formula & method & saturation magnetisation [T] \\
\hline
BaZn2Fe16O27 (W-type hexaferrite, 293 K) & experiment & 0.427 \\
Fe0.2Ni0.8 (fcc, 80% Ni, 300 K) & experiment & 1.04 \\
KCr(SO4)2(H2O)12 (paramagnetic saturation in high field, approximate, 1 K) & experiment & 0.0754 \\
Dy (low-temperature limit) & experiment & 3.77 \\
Dy (extrapolated to 0 K, 0 K) & experiment & 3.756 \\
La0.7Sr0.3MnO3 (perovskite) & experiment & 0.553 \\
Co0.81Cr0.19 (film, hcp, 100 nm sputtered film on Ge/SiO2/Si) & experiment & 0.641 \\
Gd18Fe41Ni41 (amorphous, film, extrapolated to zero field, Gd sublattice dominant, 4.2 K) & experiment & 0.22 \\
Co (P63/mmc, film, hcp, 298 K) & experiment & 1.759 \\
SrFe12O19 (0 K) & experiment & 0.666 \\
Sm0.85Tm2.15Fe5O12 (Ia-3d, film, garnet, 4piMs of bubble material) & experiment & 0.1378 \\
Dy & experiment & 3.71 \\
Fe0.512Ni0.488 (50 wt% Ni, 298 K) & experiment & 1.6 \\
Fe0.971Si0.029 (1.5% Si by weight) & experiment & 2.09 \\
Fe29Ni49P14B6Si2 (amorphous, saturation induction Bs, 298 K) & experiment & 0.49 \\
Co70.5Fe4.5Si10B15 (amorphous) & experiment & 0.88 \\
Ni0.79Fe0.21 (film, approximate; about 80 wt% Ni, 20 wt% Fe) & experiment & 1 \\
Fe0.56Ni0.44 (45% Ni by weight) & experiment & 1.6 \\
BaNi0.5ZnFe16.5O27 (W-type, 293 K) & experiment & 0.44 \\
BaAl0.8Fe11.2O19 (ceramic, M-type hexaferrite, fields up to 20 kOe, about 96% dense, sintered with 3 wt% Bi2O3) & experiment & 0.29961 \\
Fe0.717Al0.283 (bcc, about 16 wt% Al, saturation induction, 298 K) & experiment & 0.78 \\
Fe0.751Al0.249 (polycrystal, saturation induction Bs, slowly cooled from 750 C, 298 K) & experiment & 1.326 \\
Fe4N (film, γ′, polycrystalline film on Si(100), grown at 450 C, in-plane loop, 298 K) & experiment & 1.337 \\
SrFe12O19 (298 K) & experiment & 0.48 \\